Measured properties

In the laboratory, NiMnSb (F-43m, C1b) shows a saturation moment per atom of 1.3 μB.
In the laboratory, Cr1.2Pt2.8 (Pm-3m, Cu3Au type, 300 K) shows a saturation moment per atom of 0.44 μB.
According to lab measurements, Co (P63/mmc, hcp) has a saturation moment per atom of 1.7 μB.
According to lab measurements, La0.7Sr0.3MnO3 (ceramic, 4 K) has a saturation moment per atom of 0.68 μB.
In the laboratory, GdMn2 (Fd-3m, MgCu2 type (C15), 0 K) shows a saturation moment per atom of 0.95 μB.
In the laboratory, Fe3O4 (inverse spinel) shows a saturation moment per atom of 0.6 μB.
According to lab measurements, Fe (absolute saturation, extrapolated to 0 K) has a saturation moment per atom of 2.2 μB.
In the laboratory, PtMnSn (ground state) shows a saturation moment per atom of 1.2 μB.